Values from experiment

composition	ferroelectric Curie temperature (measured) [°C]
Ba0.7Sr0.3TiO3 (ceramic, tetragonal perovskite, sintered at 1350 C, at 1 kHz, diffuse transition)	36
Ba2.7Sr2.3Nb10O30 (tungsten bronze type)	132
BaTi0.89Sn0.11O3 (ceramic, R-O-T-C phase convergence)	40
Sr0.75Ba0.25Nb2O6 (tetragonal tungsten bronze, approximate, broad relaxor transition)	60
Ba0.5Sr0.5TiO3 (perovskite)	-50
Sr2Bi4Ti5O18 (ceramic)	286
Ba0.97La0.03Ti0.97Ca0.015Mn0.015O3 (ceramic, tetragonal perovskite, broad peak, tetragonal-cubic transition)	90
PbTiO3 (perovskite, transition to cubic phase)	490
Ca0.28Ba0.72Nb2O6 (tetragonal tungsten bronze, relaxor ferroelectric, approximate value)	264
CaBi2Ta2O9 (ceramic)	923
PbTiO3 (ceramic, approximate value)	500
BaTiO3 (perovskite, cubic to tetragonal)	130